compound, source, density [g/cm³]
"Rb2KAlF6 (Fm-3m, elpasolite, X-ray density, 293 K)", lab-measured, 3.554
Pt(NH3)2Cl2 (cis isomer), lab-measured, 3.74
Cu5GdS4 (hexagonal), lab-measured, 5.25
Ru (wrought metal), lab-measured, 12.45
Cu0.706Zn0.294 (70/30 brass), lab-measured, 8.64
"Fe0.92Ge0.08 (α solid solution, heat treated at 1000 C)", lab-measured, 7.94
"Ba2Na4CeFeNb2Si8O28(H2O)5 (P63/mcm, ilimaussite)", lab-measured, 3.6
"C3N4 (cubic (c-C3N4), primitive, X-ray density, recovered to ambient)", lab-measured, 2.62
"Ru2Ge3 (Pbcn, orthorhombic Ru2Ge3 type, X-ray density)", lab-measured, 9.23
Ir (printed as specific gravity), lab-measured, 22.4
HfTiO4 (orthorhombic), lab-measured, 7.21
"SiC (F-43m, β, 1273 K)", lab-measured, 3.125
"Pa (α, tetragonal, 298 K)", lab-measured, 15.37
Na2S2O6(H2O)2 (Pnma), lab-measured, 2.19
"SiO2 (amorphous, nominal value, 300 K)", lab-measured, 2.2
"Pu5Ir3 (I4/mcm, W5Si3 type, X-ray density)", lab-measured, 17.18